formula	quadrupole splitting (measured) [mm/s]
Fe9O3(Si6O17)(OH)5 (P21/c, deerite, Fe3+, middle doublet; natural sample, minor Mg, Al, for Fe, 77 K)	0.8
Fe1.56Al0.44(SO4)3 (powder, mikasaite, natural mineral, for Fe, 290 K)	0.34
SrFe0.4Mn0.6O2.76 (perovskite, five-coordinate pyramidal Fe3+, paramagnetic doublet, N2-heated sample, for Fe)	1.57
CaZrTi0.8Nb0.6Fe0.6O7 (polycrystal, zirconolite, five-coordinate Fe3+ site, for Fe, 298 K)	2.35